{"formula": "AlO(OH) (boehmite, 298 K)", "source": "measured", "formation enthalpy [kJ/mol]": -983.57}
{"formula": "CdFe2O4", "source": "measured", "formation enthalpy [kJ/mol]": -1069.8}
{"formula": "CrO3", "source": "measured", "formation enthalpy [kJ/mol]": -620}
{"formula": "Mg7Si8O22(OH)2 (anthophyllite, from the elements, adjusted for consistency with phase equilibria, 298 K)", "source": "measured", "formation enthalpy [kJ/mol]": -12069}
{"formula": "Na2CO3 (monoclinic, 298 K)", "source": "measured", "formation enthalpy [kJ/mol]": -1132}
{"formula": "ThOBr2 (298 K)", "source": "measured", "formation enthalpy [kJ/mol]": -1146.4}
{"formula": "MgO (298 K)", "source": "measured", "formation enthalpy [kJ/mol]": -602}
{"formula": "Ga2Se3", "source": "measured", "formation enthalpy [kJ/mol]": -406}